Reported measurements

By experiment, one obtains for Li (273 K) a heat capacity of 22.8 J/(mol K).
By experiment, one obtains for Bi (298.2 K) a heat capacity of 25.54 J/(mol K).